As measured, C (graphite) is found to have a stacking-fault energy of 0.0005 J/m².
As measured, Cu0.93Si0.07 (intrinsic fault, 298 K) is found to have a stacking-fault energy of 0.009 J/m².
Ag0.925Al0.075 (intrinsic fault, 298 K) was studied experimentally, and its stacking-fault energy equals 0.008 J/m².
Al (fcc, intrinsic fault) was studied experimentally, and its stacking-fault energy equals 0.135 J/m².
Ag0.98Sn0.02 (intrinsic fault, 298 K) was studied experimentally, and its stacking-fault energy equals 0.019 J/m².
As measured, CdTe (intrinsic, average value) is found to have a stacking-fault energy of 0.01 J/m².
CdTe (F-43m, zincblende) was studied experimentally, and its stacking-fault energy equals 0.009 J/m².
As measured, Ni0.401Co0.599 (intrinsic fault, 298 K) is found to have a stacking-fault energy of 0.04 J/m².
Co0.94Fe0.06 (intrinsic fault, 298 K) was studied experimentally, and its stacking-fault energy equals 0.012 J/m².
Co (hcp, basal plane fault, 298 K) was studied experimentally, and its stacking-fault energy equals 0.027 J/m².
Ag (intrinsic fault) was studied experimentally, and its stacking-fault energy equals 0.021 J/m².
Ag0.981Mn0.019 (intrinsic fault, 298 K) was studied experimentally, and its stacking-fault energy equals 0.022 J/m².